Reported measurements

Zn (P63/mmc, A3, heat of sublimation at 298 K, 298 K) | experimental | cohesive energy 31.17 kcal/mol